Experimental results

PF3 (triple point) | lab-measured | melting point 121.85 K
Y2O3 (cubic) | lab-measured | melting point 2673 K